Measured properties

[experimental] Zn3V2O8 (congruent): melting point = 890 °C
[experimental] Br2Sb3F16: melting point = 85.5 °C
[experimental] Pd5Si (congruent): melting point = 818 °C
[experimental] Cs3V2Cl9: melting point = 701 °C
[experimental] Cs3Cu2Cl5 (incongruent): melting point = 320 °C
[experimental] HoB6 (cubic): melting point = 2180 °C
[experimental] TiO (nonstoichiometric compound): melting point = 1760 °C
[experimental] CsI: melting point = 632 °C
[experimental] Ga (β-Ga, metastable phase): melting point = -15.8 °C
[experimental] K3PO4(H2O)8: melting point = 45.1 °C
[experimental] DyCl2 (SrI2 type): melting point = 721 °C
[experimental] BiSe: melting point = 605 °C
[experimental] V (bcc): melting point = 1890 °C
[experimental] CaMgSi2O6: melting point = 1391 °C
[experimental] LiAlSiO4 (β-eucryptite, approximate): melting point = 1400 °C
[experimental] SiC (α): melting point = 2800 °C
[experimental] K2SO4: melting point = 1066 °C
[experimental] HgTe: melting point = 655 °C
[experimental] Li: melting point = 179.4 °C
[experimental] Al2O3 (α, indicative value): melting point = 2050 °C
[experimental] Te: melting point = 449.5 °C
[experimental] CsNbOCl4: melting point = 455 °C
[experimental] Mo6Co7 (R-3m, W6Fe7 type (D8_5), incongruent, peritectic): melting point = 1550 °C
[experimental] SiBr4: melting point = 5.2 °C
[experimental] K2FeCl4 (incongruent): melting point = 380 °C
[experimental] CaMgSi2O6 (C2/c, diopside, synthetic): melting point = 1381 °C
[experimental] Mo3Al (β-W type, incongruent, peritectic): melting point = 2150 °C
[experimental] K3Yb(SO4)3 (incongruent): melting point = 930 °C
[experimental] Ag7AsS6 (arsenic billingsleyite): melting point = 571 °C
[experimental] KCl: melting point = 760 °C
[experimental] P4O10 (polymeric): melting point = 580 °C
[experimental] KAlSi2O6 (leucite): melting point = 1685 °C